Experimental results

| formula | unit cell, experimental |
|---|---|
| LiAl6(Si7Al)O20(OH)10 (lunijianlaite, probably monoclinic cell) | a = 5.09 Å, b = 8.97 Å |
| Cd (P63/mmc, hexagonal close-packed) | a = 2.979 Å, c = 5.617 Å |
| SrPd2 (Fd-3m, MgCu2 type) | a = 7.81 Å |
| La0.5Ca0.5Mn0.99Sn0.01O3 (powder, orthorhombic Pnma) | a = 5.418 Å, b = 7.64 Å, c = 5.427 Å |
| FeSe2 (marcasite) | a = 4.815 Å, b = 5.808 Å, c = 3.599 Å |
| (NaAlSiO4)6(SiO2)1.08(Na2O)0.57(H2O)4.05 (P3, powder, cancrinite) | a = 12.72 Å, c = 5.19 Å |
| Cs2LuCl5 (powder, Cs2DyCl5 type) | a = 15.142 Å, b = 9.448 Å, c = 7.385 Å |
| TaSr2SmCu2O7.95 (TaBa2LaCu2O8 type, 298 K) | a = 3.872 Å, c = 11.676 Å |
| Al4.33(Si3Al)O10(OH)8 (donbassite, 1a-2 polytype) | a = 5.174 Å, b = 8.956 Å, c = 14.26 Å |
| La0.6Ca0.4MnO3 (perovskite, undistorted, single perovskite cell, 80 K) | a = 3.842 Å |
| K3NbOF6 (powder, cubic) | a = 8.88 Å |
| AgInS2 (P63mc, wurtzite) | a = 4.121 Å, c = 6.674 Å |